{"formula": "Mg2SiO4 (beta (modified spinel))", "source": "measured", "density [g/cm³]": 3.49}
{"formula": "Kr (solid)", "source": "measured", "density [g/cm³]": 3.13}
{"formula": "Ag (polycrystal, tube)", "source": "measured", "density [g/cm³]": 10.49}
{"formula": "MgSiF6(H2O)6 (trigonal)", "source": "measured", "density [g/cm³]": 1.79}